Reported measurements

LiFeO2 (β (Q_II), tetragonal) by measurement -> magnetic order antiferromagnetic
(NH3)KRb2C60 (powder) by measurement -> magnetic order antiferromagnetic
SmFeO3 (Pnma, orthorhombic perovskite, Fe sublattice, canted with weak ferromagnetism) by measurement -> magnetic order antiferromagnetic
EuSe (below 2 K, zero field) by measurement -> magnetic order antiferromagnetic
ErFeO3 (Pnma, with weak ferromagnetic moment) by measurement -> magnetic order antiferromagnetic
Sr2LuRuO6 (double perovskite, type I) by measurement -> magnetic order antiferromagnetic
Na2IrO3 (zigzag arrangement) by measurement -> magnetic order antiferromagnetic
CoPt (Fm-3m, A1 (disordered fcc)) by measurement -> magnetic order ferromagnetic
HoMnO3 (Pnma, orthorhombic perovskite) by measurement -> magnetic order antiferromagnetic
FeRh (Pm-3m, CsCl type, low temperature state, ferromagnetic at higher temperature) by measurement -> magnetic order antiferromagnetic
FeCl2 (R-3m) by measurement -> magnetic order antiferromagnetic
Ni2MnAl (B2/L2_1, incommensurate cone spiral, 4.2 K) by measurement -> magnetic order antiferromagnetic
Co86.5P13.5 (amorphous) by measurement -> magnetic order ferromagnetic
LuFeO3 (Pnma, with weak ferromagnetic moment) by measurement -> magnetic order antiferromagnetic
Bi0.57Sr0.4Nd0.03FeO3 (G-type, slightly canted, weak ferromagnetic moment; nanocrystalline) by measurement -> magnetic order antiferromagnetic
FeCl2 (metamagnetic, ferromagnetic in applied field) by measurement -> magnetic order antiferromagnetic